compound & method & standard entropy [cal/(mol K)] \\
\hline
ZrBr3 (298 K) & experiment & 41.14 \\
VN0.465 (298 K) & experiment & 6.384 \\
NiS (298 K) & experiment & 12.65 \\
CaSiO3 (β, wollastonite, 298 K) & experiment & 19.6 \\
Am (298.15 K) & experiment & 13.023 \\
NaS2 (298 K) & experiment & 20 \\
Fe3C (298 K) & experiment & 24.7 \\
TiO2 (P42/mnm, rutile, 298 K) & experiment & 12.45 \\